Measured properties

## PbFBr (tP6)
Experimental results
unit cell: a = 4.18 Å

## Fe2La2S5 (orthorhombic)
Experimental results
unit cell: a = 4.005 Å, b = 16.52 Å, c = 11.39 Å

## Dy(OH)3 (hexagonal)
Experimental results
unit cell: a = 6.27 Å

## K2U7O22 (orthorhombic)
Experimental results
unit cell: a = 6.945 Å, b = 19.533 Å, c = 7.215 Å

## CaMnSiO4 (glauchroite, olivine type)
Experimental results
unit cell: a = 4.944 Å, b = 11.19 Å, c = 6.529 Å

## K2U4O11Cl4(H2O)7
Experimental results
unit cell: a = 12.15 Å, b = 12.33 Å, c = 8.026 Å

## SrPd3O4 (Pm-3n, NaPt3O4 type)
Experimental results
unit cell: a = 5.825 Å

## ZrS2 (P-3m1, CdI2 type)
Experimental results
unit cell: c = 5.829 Å

## NH4GaF4 (P4/mmm, KAlF4 type)
Experimental results
unit cell: a = 3.71 Å, c = 6.39 Å

## (H3O)Al3(SO4)2(OH)6 (R-3m, schlossmacherite, synthetic hydronium alunite)
Experimental results
unit cell: a = 7.005 Å, c = 17.114 Å

## TaC0.50 (β (hexagonal Ta2C))
Experimental results
unit cell: a = 3.104 Å, c = 4.941 Å

## ScO(OH) (γ, boehmite type)
Experimental results
unit cell: c = 4.015 Å

## NH4H2PO4 (I-42d)
Experimental results
unit cell: a = 7.502 Å, c = 7.546 Å

## BiU (cF8)
Experimental results
unit cell: a = 6.36 Å

## MoS2 (trigonal prismatic coordination)
Experimental results
unit cell: a = 3.16 Å

## La1.9Sr0.1CuO4 (setting with long axis b, possibly oxygen deficient)
Experimental results
unit cell: a = 5.365 Å, b = 13.19 Å